{"formula": "GaAs (sheet mobility of Mg-implanted p-type layer, 2e14 cm-2 at 80 keV, annealed 900 C, peak hole density 1.8e19 cm-3, Hall)", "source": "experimental", "hole mobility [cm²/(V s)]": 102}
{"formula": "AgBr (Fm-3m, NaCl structure)", "source": "experimental", "hole mobility [cm²/(V s)]": 1.1}